Q: What melting point has been measured for Au0.684Pd0.316?
A: 1380 °C.

Q: What melting point has been measured for Ca3(PO4)2 (approximate)?
A: 1730 °C.

Q: What melting point has been measured for KFeCl4?
A: 250 °C.

Q: What melting point has been measured for TiN (cubic)?
A: 2920 °C.